As measured, Ni0.799Fe0.170Mo0.031 (γ, 79 wt% Ni, 5 wt% Mo supermalloy) is found to have a resistivity of 60 μΩ cm. Ni0.783Fe0.211W0.006 (composition converted from weight percent, balance Fe) was studied experimentally, and its resistivity equals 25 μΩ cm. As measured, Cu0.9695Pd0.0305 (300 K) is found to have a resistivity of 4.4 μΩ cm. Cu0.7059Zn0.2941 (300 K) was studied experimentally, and its resistivity equals 6.15 μΩ cm. As measured, RuO2 (approximate value) is found to have a resistivity of 50 μΩ cm. W (600 K) was studied experimentally, and its resistivity equals 13.35 μΩ cm. HfN (Fm-3m, rock-salt, bulk, approximate) was studied experimentally, and its resistivity equals 33 μΩ cm. Pt0.678Rh0.322 (293 K) was studied experimentally, and its resistivity equals 20.8 μΩ cm. As measured, NpPt3 (P63/mmc, polycrystal, TiNi3 type, approximate, probably highly textured, 298 K) is found to have a resistivity of 220 μΩ cm. As measured, Be (ideal part, residual resistivity excluded; mean over directions, 273 K) is found to have a resistivity of 2.78 μΩ cm. As measured, UGe3 (Pm-3m, AuCu3 type, 300 K) is found to have a resistivity of 30 μΩ cm. Cu (polycrystal, electrodeposited, fluoborate bath, fibrous structure) was studied experimentally, and its resistivity equals 1.73 μΩ cm. As measured, Sb (electrical conductivity, 298 K) is found to have a resistivity of 38.5 μΩ cm. W0.742Re0.258 (293 K) was studied experimentally, and its resistivity equals 28.3 μΩ cm. As measured, CoSi is found to have a resistivity of 149 μΩ cm. Fe0.512Ni0.488 (50 wt% Fe, 300 K) was studied experimentally, and its resistivity equals 31.4 μΩ cm.